Experimental results

In the laboratory, Cu2O (for In, 1053 to 1323 K) shows a diffusion prefactor D0 of 8.9e-06 cm²/s.
According to lab measurements, Si (for Na, 803 to 1073 K) has a diffusion prefactor D0 of 0.00165 cm²/s.
In the laboratory, Si (amorphous, film, undoped a-Si:H, 14.3 at.% H, for H) shows a diffusion prefactor D0 of 0.011 cm²/s.
According to lab measurements, Ti (β, for O, 1023 to 1623 K) has a diffusion prefactor D0 of 0.14 cm²/s.
According to lab measurements, V0.98Zr0.02 (polycrystal, for Zr, 1578 to 1888 K) has a diffusion prefactor D0 of 242 cm²/s.
In the laboratory, Ag (Fm-3m, fcc, for Zn) shows a diffusion prefactor D0 of 0.54 cm²/s.
In the laboratory, Mg2SiO4 (olivine, for Si, 1573 to 1973 K) shows a diffusion prefactor D0 of 1.5e-06 cm²/s.
According to lab measurements, Fe (Fm-3m, γ, for Mn) has a diffusion prefactor D0 of 0.57 cm²/s.
According to lab measurements, Pt (for Fe, 1273 to 1673 K) has a diffusion prefactor D0 of 0.025 cm²/s.
In the laboratory, Ag (fcc, for Au) shows a diffusion prefactor D0 of 0.41 cm²/s.
According to lab measurements, GaAs (source in GaAs-Ga2S3-liquid equilibrium, for S, 1023 to 1183 K) has a diffusion prefactor D0 of 10.9 cm²/s.
In the laboratory, Si (for Sn) shows a diffusion prefactor D0 of 32 cm²/s.
In the laboratory, Si (chemical diffusion, for He, 1443 to 1480 K) shows a diffusion prefactor D0 of 0.11 cm²/s.
In the laboratory, Nd2O3 (polycrystal, oxygen pressure 0.04 to 0.4 atm, for O, 973 to 1273 K) shows a diffusion prefactor D0 of 0.00013 cm²/s.
According to lab measurements, MgO (for O, 1273 to 1923 K) has a diffusion prefactor D0 of 1.8e-06 cm²/s.
In the laboratory, Tl (hcp, for Tl, along c) shows a diffusion prefactor D0 of 0.4 cm²/s.
In the laboratory, Ni0.494Co0.506 (60Co tracer, for Co, 853 to 1253 K) shows a diffusion prefactor D0 of 0.18 cm²/s.
In the laboratory, Fe0.8512Ni0.1488 (polycrystal, for Ni, 1433 to 1663 K) shows a diffusion prefactor D0 of 5 cm²/s.
According to lab measurements, Fe (Im-3m, α, bcc, paramagnetic range, for Co) has a diffusion prefactor D0 of 6.38 cm²/s.
According to lab measurements, U (for Co, 1056 to 1262 K) has a diffusion prefactor D0 of 0.000351 cm²/s.
In the laboratory, GaAs (F-43m, zincblende, scattered data, for Cr) shows a diffusion prefactor D0 of 4300 cm²/s.
In the laboratory, Zr (polycrystal, β, for U, 1173 to 1338 K) shows a diffusion prefactor D0 of 0.00057 cm²/s.
According to lab measurements, Fe0.5Ni0.5 (Fm-3m, gamma, chemical interdiffusion, for Ni, 1273 to 1563 K) has a diffusion prefactor D0 of 41.5 cm²/s.
According to lab measurements, Cr0.1260Fe0.8740 (polycrystal, α, paramagnetic, for Fe) has a diffusion prefactor D0 of 2.9 cm²/s.